Values from experiment

## Fe (α, for Cu, 1045 to 1153 K)
Measured results
diffusion prefactor D0: 300 cm²/s